Reported measurements

[measured] SrSO4 (celestite (barite type), 299 K): unit cell = a = 8.359 Å, b = 5.352 Å, c = 6.866 Å
[measured] Ca6MnBe4(SiO4)2(Si2O7)2(OH)2 (harstigite): unit cell = a = 9.793 Å, b = 13.636 Å, c = 13.83 Å
[measured] TlCNO (I4/mcm, fulminate, tetragonal, 298 K): unit cell = a = 6.23 Å, c = 7.32 Å
[measured] Ag2CdI4 (β, hexagonal): unit cell = a = 4.578 Å, c = 7.529 Å
[measured] Ca2SiO4 (powder, γ): unit cell = c = 6.773 Å
[measured] Tl (P63/mmc, A3, phase stable below 230 C): unit cell = a = 3.458 Å, c = 5.518 Å
[measured] TeCl3AsF6: unit cell = a = 8.827 Å, b = 10.009 Å, c = 10.592 Å
[measured] DyAuPb (F-43m, powder, MgAgAs type): unit cell = a = 6.728 Å